Measured properties

Experiment gives BeO (ceramic, at 1 MHz, 99.5% BeO ceramic, 1073 K) a static permittivity of 7.9.

Experiment gives Pr0.7Gd0.3TiNbO6 (ceramic, at microwave frequency) a static permittivity of 48.